Experimental results

[experimental] Mg2Si0.4Sn0.6 (1.7e+20 carriers per cm³, n-type, Sb-doped (y = 0.015), 298 K): Seebeck coefficient = -132 μV/K
[experimental] NbN0.89: Seebeck coefficient = -0.4 μV/K
[experimental] NiCo2S4 (Fd-3m, spinel, 298 K): Seebeck coefficient = -17.7 μV/K
[experimental] Cu (700 K): Seebeck coefficient = 3.83 μV/K
[experimental] FeSi2 (5e+18 carriers per cm³, β, n-type, grown from Zn solvent, approximate, along [011], 300 K): Seebeck coefficient = -700 μV/K
[experimental] Be (500 K): Seebeck coefficient = 2.7 μV/K
[experimental] GaN (film, 5e+18 carriers per cm³, n-type, Si-doped, in the basal plane, 300 K): Seebeck coefficient = -115 μV/K
[experimental] Yb0.13In0.02Co3FeSb12 (Im-3, polycrystal, 2.6e+20 carriers per cm³, filled skutterudite, p-type, carrier density from room-temperature Hall, 700 K): Seebeck coefficient = 140 μV/K